Laboratory data

GaAs (stoichiometric, undoped, not facet-grown, 298 K) was studied experimentally, and its unit cell equals a = 5.654 Å. As measured, Tl0.5Bi0.5Sr2CaCu2O7 (P4/mmm, polycrystal, nominal Tl:Bi 1:1, oxygen content uncertain) is found to have a unit cell of a = 3.796 Å, c = 12.113 Å. As measured, LaNi2Ge2 (I4/mmm, CeAl2Ga2 type) is found to have a unit cell of a = 4.187 Å, c = 9.918 Å. UO2SO4(H2O)3 was studied experimentally, and its unit cell equals a = 12.58 Å, b = 17 Å, c = 6.73 Å. As measured, Cs(IF5)3F (P-43n) is found to have a unit cell of a = 13.79 Å. Bi2S3 (D5_8 (stibnite type)) was studied experimentally, and its unit cell equals a = 11.31 Å, b = 3.98 Å, c = 11.13 Å. As measured, SiO2 (coesite) is found to have a unit cell of a = 7.17 Å, b = 12.33 Å, c = 7.17 Å. As measured, HgGa2S4 (chalcopyrite type) is found to have a unit cell of a = 5.52 Å.